Consider Ga0.6In0.4Sb, which has a band gap of 0.4 eV.

With a band gap of 1.82 eV, CuGa3Se5 is a semiconductor.